YbTe is known to have a band gap of around 1.8 eV. YbInCu4 has no band gap: it is a metal.